Values from experiment

| formula | density [g/cm³], measured |
|---|---|
| Mn22.8Pd53.2P24 (amorphous) | 8.78 |